Measured properties

formula & method & density [g/cm³] \\
\hline
Ag (cast, 293 K) & experiment & 10.5 \\
BaFe12O19 (M-type hexagonal ferrite) & experiment & 5.28 \\
Be3Al2Si6O18 (beryl, natural yellow beryl, Fe-bearing, from specific gravity) & experiment & 2.68 \\
Ag2SnSe3 (cubic, synthesized at 6.5 GPa and 1000 C) & experiment & 7.05 \\